{"formula": "Fe0.737Si0.166Al0.097 (sendust, 9.6 wt% Si, 5.4 wt% Al)", "source": "experimental", "Vickers hardness [kgf/mm²]": 500}
{"formula": "Cu1.99Ag0.01Cd0.77Zn0.14Fe0.10SnS4 (I-42m, cernyite, 50 g load, natural mineral)", "source": "experimental", "Vickers hardness [kgf/mm²]": 189}
{"formula": "Al2O3 (sapphire, 1573 K)", "source": "experimental", "Vickers hardness [kgf/mm²]": 250}
{"formula": "NbC (rock salt)", "source": "experimental", "Vickers hardness [kgf/mm²]": 2470}
{"formula": "Ti (polycrystal, high-purity iodide titanium, remelted, worked and annealed)", "source": "experimental", "Vickers hardness [kgf/mm²]": 83.4}
{"formula": "Ge ((100) face, 200 g load, 298 K)", "source": "experimental", "Vickers hardness [kgf/mm²]": 930}
{"formula": "Au (Fm-3m, fcc, annealed)", "source": "experimental", "Vickers hardness [kgf/mm²]": 30}
{"formula": "B4C (ceramic, 0.3 kg load)", "source": "experimental", "Vickers hardness [kgf/mm²]": 3200}
{"formula": "Ni11As8 (maucherite)", "source": "experimental", "Vickers hardness [kgf/mm²]": 704}
{"formula": "Pb (Fm-3m, fcc, 100 gf load, 10 s dwell, electropolished, 298 K)", "source": "experimental", "Vickers hardness [kgf/mm²]": 8}
{"formula": "Al0.2CrCuFeNi2 (fcc)", "source": "experimental", "Vickers hardness [kgf/mm²]": 161}
{"formula": "CaCO3 (calcite, approximate, rounded value)", "source": "experimental", "Vickers hardness [kgf/mm²]": 100}